Laboratory data

SiC (P63mc, 4H, indirect, 300 K) by measurement -> band gap 3.2 eV